Laboratory data

As measured, LaN (298 K) is found to have a formation enthalpy of -71 kcal/mol.

As measured, Na2Mn(SO4)2(H2O)2 (298 K) is found to have a formation enthalpy of -732.7 kcal/mol.

As measured, AgNCO is found to have a formation enthalpy of -21.2 kcal/mol.

TiB2.056 (corrected for dissolved N and C, 298 K) was studied experimentally, and its formation enthalpy equals -76.14 kcal/mol.